Laboratory data

Task: give the experimental result for WO2.90 (298 K).
Answer: formation enthalpy -807.5 kJ/mol